{"formula": "Ca10(OH)2(PO4)6 (hydroxyapatite)", "source": "lab-measured", "formation enthalpy [kcal/mol]": -3218.9}
{"formula": "MgAl2O4 (298 K)", "source": "lab-measured", "formation enthalpy [kcal/mol]": -552.8}
{"formula": "XeF2 (solid, 298 K)", "source": "lab-measured", "formation enthalpy [kcal/mol]": -39}
{"formula": "P2O5 (298 K)", "source": "lab-measured", "formation enthalpy [kcal/mol]": -365.83}
{"formula": "CdS (P63mc, α, wurtzite, 298 K)", "source": "lab-measured", "formation enthalpy [kcal/mol]": -34.5}
{"formula": "CuWO4 (298 K)", "source": "lab-measured", "formation enthalpy [kcal/mol]": -250}
{"formula": "InBr3 (298 K)", "source": "lab-measured", "formation enthalpy [kcal/mol]": -97.2}
{"formula": "CNI (298 K)", "source": "lab-measured", "formation enthalpy [kcal/mol]": 39.71}
{"formula": "Sb4O5Cl2", "source": "lab-measured", "formation enthalpy [kcal/mol]": -350}
{"formula": "AuF3 (298 K)", "source": "lab-measured", "formation enthalpy [kcal/mol]": -87.3}
{"formula": "SnS2 (298 K)", "source": "lab-measured", "formation enthalpy [kcal/mol]": -36.7}
{"formula": "NaF (298 K)", "source": "lab-measured", "formation enthalpy [kcal/mol]": -137.3}
{"formula": "Ba(IO3)2(H2O) (298 K)", "source": "lab-measured", "formation enthalpy [kcal/mol]": -316}
{"formula": "MnI2 (CdI2 type, 298 K)", "source": "lab-measured", "formation enthalpy [kcal/mol]": -58}
{"formula": "H6Si2O7 (298 K)", "source": "lab-measured", "formation enthalpy [kcal/mol]": -611.2}
{"formula": "MnCO3", "source": "lab-measured", "formation enthalpy [kcal/mol]": -210.84}